Reported measurements

## MnF2 (200 K)
Lab-measured results
elastic constant C33: 169.1 GPa